LiNi0.78Co0.1Mn0.1Cr0.02O2 (2p3/2, fitted Ni2+ component, C 1s = 284.6 eV, for Ni) | measured | core-level binding energy 854.7 eV